Measured properties

- Bi3.887Ti2.866W0.146O12 (ceramic, Fe2O3 added, before 500 °C exposure, 298 K): piezoelectric coefficient d33 (experimental) 14 pC/N
- K0.46Na0.54NbO3 (ceramic, perovskite, doped with 0.5 mol% K4CuNb8O23, poled ceramic): piezoelectric coefficient d33 (experimental) 97 pC/N
- PbZr0.52Ti0.48O3 (ceramic, tetragonal perovskite, bulk sputtering target): piezoelectric coefficient d33 (experimental) 407 pC/N
- Ba0.82Sr0.03Ca0.15Zr0.1Ti0.9O3 (ceramic): piezoelectric coefficient d33 (experimental) 534 pC/N
- Pb2FeNbO6 (ceramic, perovskite, combustion-derived powder, sintered to 94-96% density): piezoelectric coefficient d33 (experimental) 250 pC/N
- Na0.5Bi4.5Ti4O15 (film, screen-printed thick-film ceramic): piezoelectric coefficient d33 (experimental) 14 pC/N
- Bi0.43Pb0.57Sc0.43Ti0.57O3 (rhombohedral perovskite, poled, along [001], 298 K): piezoelectric coefficient d33 (experimental) 1150 pC/N
- Na0.47K0.47Li0.06Nb0.94Ta0.06O3 (ceramic): piezoelectric coefficient d33 (experimental) 200 pC/N